Values from experiment

Mo (annealed) | measured | Vickers hardness 210 kgf/mm²
Mo0.417W0.583 (411 K) | measured | Vickers hardness 200 kgf/mm²
Nb0.6W0.4 (arc-cast) | measured | Vickers hardness 480 kgf/mm²
LiNbO3 ((001) face, doped with 0.02 wt% Fe, load-corrected true hardness) | measured | Vickers hardness 750 kgf/mm²